Measured properties

By experiment, one obtains for GaS (P63/mmc, hexagonal, in the basal plane) a static permittivity of 10.

Measurements on Ba4Sm5.33Eu4Ti18O54 (ceramic, microwave frequency) yield a static permittivity of 81.

Measurements on Ba0.88Bi0.12Ni0.0804Nb0.0396Ti0.88O3 (ceramic) yield a static permittivity of 1250.

By experiment, one obtains for CdS (hexagonal 6mm, constant strain (clamped), in the basal plane) a static permittivity of 9.

By experiment, one obtains for InSb a static permittivity of 18.

By experiment, one obtains for LaGaO3 (at 500 GHz) a static permittivity of 26.

Measurements on NH4H2AsO4 (constant stress (unclamped), along c) yield a static permittivity of 14.

By experiment, one obtains for SiO2 (quartz, constant stress) a static permittivity of 5.

By experiment, one obtains for BaTi5O11 (ceramic, monoclinic, microwave frequency) a static permittivity of 42.

Measurements on AlN (ceramic, commercial SH-15 grade) yield a static permittivity of 8.7.

Measurements on Ba3NiNb0.125Sb1.875O9 (ceramic, at 6.8 GHz) yield a static permittivity of 15.

Measurements on TiO2 (film, stable from 100 Hz to 1 MHz) yield a static permittivity of 31.

By experiment, one obtains for Al2O3 (ceramic, 99% density) a static permittivity of 9.8.

By experiment, one obtains for AlO(OH) (diaspore, at radio frequency, along c) a static permittivity of 7.3.

By experiment, one obtains for BaHf0.5Ti0.5O3 (film, cubic perovskite, at 100 kHz, polycrystalline, after rapid anneal at 700 C, approximate) a static permittivity of 90.

By experiment, one obtains for MgO (at 60 Hz) a static permittivity of 9.7.